Task: give the experimental result for Pb0.965Tl0.035 (77 K).
Answer: elastic constant C12 44.32 GPa

Q: What elastic constant C12 has been measured for Al?
A: 64.8 GPa.

Task: give the experimental result for MgO (800 K).
Answer: elastic constant C12 98.5 GPa

Task: give the experimental result for MgAl2O4 (Fd-3m, spinel, adiabatic, natural crystal disordered by heating, 23% inversion, 298 K).
Answer: elastic constant C12 155.4 GPa

Q: What elastic constant C12 has been measured for TiN (film)?
A: 165 GPa.

Q: What elastic constant C12 has been measured for KBr?
A: 6.1 GPa.

Q: What elastic constant C12 has been measured for CaSO4(H2O)2 (gypsum, 298 K)?
A: 37.9 GPa.

Task: give the experimental result for Au (cubic).
Answer: elastic constant C12 163.8 GPa

Task: give the experimental result for Si (cubic, 298 K).
Answer: elastic constant C12 63.94 GPa

Q: What elastic constant C12 has been measured for Fe2.22Mg0.60Ca0.09Mn0.09Al2Si3O12 (garnet, 298 K)?
A: 112.5 GPa.

Q: What elastic constant C12 has been measured for CaMgSiO4 (monticellite (olivine), 298 K)?
A: 59 GPa.

Task: give the experimental result for ZnSe (cubic, 293 K).
Answer: elastic constant C12 48.8 GPa

Task: give the experimental result for Co (P63/mmc, hcp, 298 K).
Answer: elastic constant C12 165 GPa

Task: give the experimental result for ZnS (F-43m, sphalerite, 298 K).
Answer: elastic constant C12 64.6 GPa

Task: give the experimental result for NaClO3 (cubic, 298 K).
Answer: elastic constant C12 14.2 GPa

Task: give the experimental result for Mg3Al2Si3O12 (Ia-3d, pyrope, adiabatic, 298 K).
Answer: elastic constant C12 111 GPa

Task: give the experimental result for BAs (cubic, 298 K).
Answer: elastic constant C12 79.5 GPa

Task: give the experimental result for H2O (ice I, value at 0 C of polynomial fit to measured data, 273 K).
Answer: elastic constant C12 6.487 GPa

Task: give the experimental result for KBr (cubic, 298 K).
Answer: elastic constant C12 5.5 GPa

Q: What elastic constant C12 has been measured for Tl (hexagonal, 300 K)?
A: 35.4 GPa.

Q: What elastic constant C12 has been measured for Na (Im-3m, bcc, adiabatic, 300 K)?
A: 6.2 GPa.

Q: What elastic constant C12 has been measured for CsAl(SO4)2(H2O)12?
A: 15.41 GPa.

Task: give the experimental result for CsCl (cubic, 298 K).
Answer: elastic constant C12 9 GPa

Task: give the experimental result for U (α, adiabatic, 298 K).
Answer: elastic constant C12 46.94 GPa

Q: What elastic constant C12 has been measured for Fe0.95O (298 K)?
A: 121 GPa.

Task: give the experimental result for Nb (Im-3m, bcc, adiabatic, 300 K).
Answer: elastic constant C12 134 GPa

Task: give the experimental result for NaFe3B3Al6Si6O27(OH)3F (schorl (tourmaline)).
Answer: elastic constant C12 109 GPa

Q: What elastic constant C12 has been measured for V (Im-3m, bcc, 298 K)?
A: 120 GPa.

Task: give the experimental result for NaBr (Fm-3m, NaCl type, 4.2 K).
Answer: elastic constant C12 9.86 GPa

Q: What elastic constant C12 has been measured for NaCl (Fm-3m, rock salt, early data of 1874, recalculated 1884)?
A: 12.36 GPa.

Task: give the experimental result for Sb (trigonal, 298 K).
Answer: elastic constant C12 31.4 GPa

Task: give the experimental result for CsI (cubic, 298 K).
Answer: elastic constant C12 6.61 GPa